According to lab measurements, Ne (solid) has a bulk modulus of 1 GPa. According to lab measurements, SrCeO3 (Pnma, GdFeO3-type perovskite, isothermal, from high-pressure compression) has a bulk modulus of 110 GPa. According to lab measurements, Fe (Im-3m, α (bcc)) has a bulk modulus of 170 GPa. According to lab measurements, K (adiabatic, 220.8 K) has a bulk modulus of 3.4 GPa.